Band gap
- Sr₂ZnGe₂OS₆: 3.3 eV
- CsGeB₃O₇: 5.76 eV